Measured properties

Experiment gives Fe (Fm-3m, γ, interstitial diffusion, for C) an activation energy of diffusion of 134 kJ/mol.

Experiments find that MgAl2O4 (for Cr) has an activation energy of diffusion of 337 kJ/mol.

Experiment gives Fe (for Co, 1073 to 1178 K) an activation energy of diffusion of 270.5 kJ/mol.

Experiments find that Cu (for Cu, 992 to 1355 K) has an activation energy of diffusion of 211 kJ/mol.

Experiments find that Zn (hcp, for Zn) has an activation energy of diffusion of 91.7 kJ/mol.

Experiment gives Ti (P63/mmc, α, for H, 923 to 1273 K) an activation energy of diffusion of 51.8 kJ/mol.

Experiments find that W (bcc, for W) has an activation energy of diffusion of 600 kJ/mol.

Experiments find that Cr0.047Ni0.953 (polycrystal, for Fe, 1286 to 1536 K) has an activation energy of diffusion of 285.9 kJ/mol.

Experiments find that Ni0.566Cu0.434 (for Cu, 1258 to 1483 K) has an activation energy of diffusion of 252.5 kJ/mol.

Experiments find that Ti0.903Mn0.097 (for Ti, 1073 to 1773 K) has an activation energy of diffusion of 177.5 kJ/mol.

Experiment gives Pb (above 500 K, for Cu) an activation energy of diffusion of 33.5 kJ/mol.

Experiment gives Pd (Fm-3m, fcc, for Pd) an activation energy of diffusion of 274 kJ/mol.

Experiment gives Ni0.77Al0.23 (ordered Ni3Al, interdiffusion, Boltzmann-Matano, for Al) an activation energy of diffusion of 277 kJ/mol.

Experiment gives Al0.42Co0.58 (polycrystal, for Co, 1273 to 1473 K) an activation energy of diffusion of 355.9 kJ/mol.

Experiment gives W (volume diffusion, dilute Th, for Th, 1993 to 2523 K) an activation energy of diffusion of 500 kJ/mol.

Experiment gives Fe (chemical diffusion, 0-0.2 at% Be, for Be, 1073 to 1373 K) an activation energy of diffusion of 226.3 kJ/mol.

Experiment gives Se (for Sn, 490 K) an activation energy of diffusion of 37.6 kJ/mol.

Experiment gives Ni (impurity diffusion in the lattice, for In) an activation energy of diffusion of 250 kJ/mol.

Experiment gives K2Mg2(SO4)3 (langbeinite, for He) an activation energy of diffusion of 126 kJ/mol.

Experiment gives SiO2 (quartz, 18O tracer, for O, 1143 to 1453 K) an activation energy of diffusion of 195 kJ/mol.

Experiments find that CoO (Fm-3m, rock-salt, intrinsic, for O) has an activation energy of diffusion of 398 kJ/mol.

Experiment gives Mg (for Ar, 603 to 813 K) an activation energy of diffusion of 218 kJ/mol.

Experiment gives Ta (0.2-4.3 at.% H, for H, 250 to 573 K) an activation energy of diffusion of 13.52 kJ/mol.

Experiments find that Al2O3 (corundum, for O) has an activation energy of diffusion of 635 kJ/mol.

Experiment gives Ce (polycrystal, γ, for Au, 823 to 973 K) an activation energy of diffusion of 62.4 kJ/mol.

Experiment gives Zr (for V, 1143 to 1473 K) an activation energy of diffusion of 191.8 kJ/mol.

Experiment gives Pr (polycrystal, β, for In, 1075 to 1200 K) an activation energy of diffusion of 121 kJ/mol.

Experiments find that Ge (for Ag, 983 to 1173 K) has an activation energy of diffusion of 96 kJ/mol.

Experiments find that Cu2O (for Cu) has an activation energy of diffusion of 151.04 kJ/mol.

Experiments find that MgO (for O, 1573 to 2023 K) has an activation energy of diffusion of 261.6 kJ/mol.

Experiment gives Al0.978Mg0.022 (interdiffusion, for Mg, 668 to 808 K) an activation energy of diffusion of 146 kJ/mol.

Experiments find that Nb0.196Ti0.804 (polycrystal, for Ti, 1223 to 1784 K) has an activation energy of diffusion of 175.7 kJ/mol.